Values from experiment

## (ZrO2)0.97(Y2O3)0.03 (ceramic, tetragonal)
Experimental results
density: 6.05 g/cm³